Experimental results

Ru (hcp) was studied experimentally, and its unit cell equals a = 2.71 Å.

As measured, Ca2Be3O5 (Fm-3m) is found to have a unit cell of a = 14 Å.

As measured, Ga2InAsS3 (powder, cubic) is found to have a unit cell of a = 5.385 Å.

Ge2Bi2Te5 (trigonal) was studied experimentally, and its unit cell equals a = 4.299 Å, c = 17.335 Å.

As measured, (NH4)2SO4 (mascagnite) is found to have a unit cell of a = 5.963 Å, b = 10.581 Å, c = 7.745 Å.

As measured, MgO (cubic) is found to have a unit cell of a = 4.24 Å.

As measured, La0.6Sr0.4MnO3 (R-3c, powder, rhombohedral perovskite) is found to have a unit cell of a = 5.495 Å, c = 13.378 Å.

As measured, Ce1.5Tb0.5PbSi2S8 (trigonal) is found to have a unit cell of a = 8.965 Å, c = 26.619 Å.